Measured properties

Mo3Si (load 1.0 N, 293 K) | lab-measured | microindentation hardness 13.1 GPa
Al (polycrystal, sintered, hot-pressed powder) | lab-measured | microindentation hardness 0.2833 GPa
Mo5Si3 (tetragonal) | lab-measured | microindentation hardness 11.7 GPa
Zn (film, electroplated coating material) | lab-measured | microindentation hardness 0.675 GPa